Laboratory data

Q: What refractive index has been measured for BeO (P63mc, at 589 nm, wurtzite, along c)?
A: 1.732.

Task: give the experimental result for Al2O3 (R-3c, at 589 nm, corundum, ruby (Cr-doped)).
Answer: refractive index 1.779

Q: What refractive index has been measured for S (at 589 nm, least principal value, 298 K)?
A: 1.95.

Task: give the experimental result for Si (at 1097 nm).
Answer: refractive index 3.553

Q: What refractive index has been measured for Cr (at 444 nm)?
A: 2.363.

Q: What refractive index has been measured for ZnS (IR window material)?
A: 2.25.

Task: give the experimental result for KAlSi3O8 (at 589 nm, orthoclase, approximate mean, 298 K).
Answer: refractive index 1.52

Q: What refractive index has been measured for CdTe (polycrystal, at 10000 nm)?
A: 2.673.

Q: What refractive index has been measured for Ca(BiO)2(CO3)2 (I4/mmm, at 589 nm, beyerite, along c)?
A: 1.97.

Task: give the experimental result for KF(HF)2 (at 589 nm, middle principal value).
Answer: refractive index 1.311

Q: What refractive index has been measured for Al2O3 (film, at 633 nm, 158.6 nm film, homogeneous-film Sellmeier dispersion fit)?
A: 1.643.

Q: What refractive index has been measured for Sb2O3 (Pccn, at 589 nm, valentinite, middle principal value)?
A: 2.35.

Task: give the experimental result for Ca(NH3)4(NO3)2 (at 589 nm, greatest principal value).
Answer: refractive index 1.51

Q: What refractive index has been measured for Al2O3 (R-3c, corundum, ruby, red light, in the basal plane)?
A: 1.767.

Q: What refractive index has been measured for NH4PO3 (at 589 nm, monoclinic, least principal value)?
A: 1.49.

Task: give the experimental result for (Pb3MgNb2O9)0.20667(PbTiO3)0.38 (at 486.1 nm, in the basal plane, 298 K).
Answer: refractive index 2.738